Measured properties

Experiments find that YBa2Cu3O7 (film, zero resistance, 24 nm c-axis film on YSZ) has a superconducting temperature of 87.2 K.
Experiments find that Nb0.519N0.481 (nitrided wire) has a superconducting temperature of 16.4 K.
Experiments find that Sn (film) has a superconducting temperature of 6 K.
Experiment gives TlV6S8 (P63, polycrystal, Nb3Te4 type, approximate, broad specific heat transition) a superconducting temperature of 2.5 K.
Experiment gives La0.87Sr0.13OFeAs (1111) a superconducting temperature of 25 K.
Experiments find that Bi2Sr2CaCu2O8 (2212, approximate) has a superconducting temperature of 85 K.
Experiments find that Cs2Mo12Se14 (R-3) has a superconducting temperature of 4 K.
Experiment gives Be22W (cubic, like Be22Re) a superconducting temperature of 4.12 K.
Experiments find that Pr1.85Ce0.15CuO4 (I4/mmm, T', onset, slightly oxygen deficient (O4-y)) has a superconducting temperature of 25 K.
Experiments find that Y2C3 (I-43d, polycrystal, sesquicarbide, cubic, high-pressure synthesised, midpoint of jump, zero field) has a superconducting temperature of 13.9 K.
Experiment gives C (film, diamond, offset, heavily boron-doped, 7.3e20 cm-3, polycrystalline thick film) a superconducting temperature of 8.3 K.
Experiments find that NbN0.91 (Fm-3m, NaCl type) has a superconducting temperature of 15.6 K.
Experiment gives Re0.52W0.48 (P42/mnm, sigma) a superconducting temperature of 4.43 K.
Experiments find that TlMo3Se3 (approximate value) has a superconducting temperature of 3 K.
Experiments find that Ti2Co has a superconducting temperature of 3.44 K.
Experiments find that LuBa2Cu3O7 (film, nominally fully oxygenated (O7-δ), 300 nm film on LaAlO3, transition width 1.0 K) has a superconducting temperature of 87 K.
Experiments find that Tl2CaBa2Cu2O8 (2122, pseudo-tetragonal, onset, oxygen content 8+delta) has a superconducting temperature of 120 K.
Experiment gives Hg0.8Tl0.2Ba2Ca2Cu3O8 (Hg-1223, oxygen excess of unstated delta) a superconducting temperature of 138 K.
Experiment gives MgAlB4 a superconducting temperature of 12 K.
Experiment gives LuRh4B4 (body-centred tetragonal) a superconducting temperature of 8.61 K.
Experiments find that Y0.9Cr0.1C1.45 (A2C3 structure, cubic) has a superconducting temperature of 12.4 K.
Experiment gives Ba0.75K0.25Fe2As2 (approximate) a superconducting temperature of 30 K.
Experiment gives Bi2Sr2CaCu2O8 (film, oxygen content 8+delta, epitaxial c-axis film) a superconducting temperature of 80 K.
Experiment gives Mo3Si (approximate) a superconducting temperature of 1.7 K.